composition	resistivity (measured) [μΩ cm]
Be (293 K)	4.02
Zr	46.6
Pd5B2 (293 K)	26
NbTe2 (77 K)	30
Dy (P63/mmc, hcp, 293 K)	89
Pt0.747Ir0.253 (annealed, composition converted from wt%, 273.15 K)	32.9
NbB2 (293 K)	12
K (bcc, 298 K)	7.4
Zr (conductivity, 298 K)	44.6
Ag0.96Pd0.04	3.7
Cu0.9892Ni0.0108 (293 K)	2.85
Cr (bcc, bulk)	12.7
Cu0.706Zn0.294 (polycrystal, nominal 70Cu-30Zn brass, taken as weight percent, approximate, 298 K)	6.2
W (1000 K)	24.4
Cu (polycrystal, annealed, 99.90% Cu, IACS standard value, 293 K)	1.7241
Ni (fcc, 293 K)	6.93
Pd (film, electrodeposited from pyrophosphate bath)	15
Na (residual resistivity subtracted, 150 K)	2
Al (conductivity, 300 K)	3.03
As (grey, approximate conductivity)	25.6
Sb (ideal, residual resistivity subtracted, 295 K)	41.3
Ni (293 K)	6.85
TiB2 (along a, 77 K)	1.3
Zr (polycrystal, hexagonal, 273 K)	41